Measured properties

| formula | Knoop hardness [kgf/mm²], measured |
|---|---|
| C (diamond, load 500 g and over) | 7000 |
| NaCl (200 g load) | 18.2 |
| B4C (100 g load, approximate) | 2800 |
| ZnSe | 100 |
| C (polycrystal, diamond, sintered) | 5000 |
| C (Fd-3m, diamond, 298 K) | 9000 |
| SiC (P63mc, (0001) face, 6H, 100 g load, indenter parallel to [10-10]) | 2917 |
| ZrB2 (ceramic, HK0.1, density above 95%, 1273 K) | 800 |
| Ni (film, electroplated bright nickel test block, 25 gf load) | 655.8 |
| Cr7C3 (trigonal) | 2100 |
| Re (annealed rod) | 270 |
| SiO2 (500 g load, 298 K) | 741 |
| TiC (grains in Al2O3-TiC composite, approximate) | 2800 |
| B4C | 2800 |
| C (Fd-3m, polycrystal, diamond, CVD) | 7500 |
| AgCl0.5Br0.5 (cubic) | 13 |
| CaF2 (along [110]) | 160 |
| ZnO (wurtzite, 300 K) | 500 |
| B4C | 2600 |
| SiC (ceramic, 2 kg load, about 3.12 g/cm3) | 1969 |
| MnS (Fm-3m, (110) face, rocksalt, along [001]) | 119 |
| SiC (P63mc, (0001) face, 6H, 100 g load, indenter parallel to [11-20]) | 2954 |
| SiC (ceramic, alpha, sintered, 100 g load) | 2800 |
| ZnSe (polycrystal, standard CVD, 50 g load) | 130 |